Measured properties

| compound | activation energy of diffusion [meV], measured |
|---|---|
| Ti2FeO0.37H1.85 (Fd-3m, E93, for H, 200 to 290 K) | 122 |